Measured properties

Measurements on KBr (Fm-3m, rocksalt, low-temperature limit) yield an elastic constant C44 of 5.1 GPa.